Reported measurements

formula, source, elastic constant C44 [GPa]
"Fe (Im-3m, bcc, extrapolated to 0 K, 0 K)", measured, 112
GaP, measured, 71.43
PbMoO4 (293 K), measured, 26.4
"Ge (Fd-3m, diamond, adiabatic, 298 K)", measured, 66.799
"PbTe (altaite, 298 K)", measured, 13.22
"Ga (orthorhombic, adiabatic, 273 K)", measured, 34.2
"V3Ge (Pm-3n, A15, 298 K)", measured, 69.55
"NaCl (adiabatic, 298 K)", measured, 12.6
"Ti0.8619Cr0.1381 (β, brine quenched, 298 K)", measured, 44.2
KI (295 K), measured, 3.7
"CdS (P63mc, wurtzite)", measured, 14.8
"LaB6 (read from a figure, 80 K)", measured, 78.5
"Co (hexagonal, 293 K)", measured, 78.3
SrF2, measured, 31.8
Se (at ultrasonic frequency), measured, 18.3
"Pd (cubic, 298 K)", measured, 71.6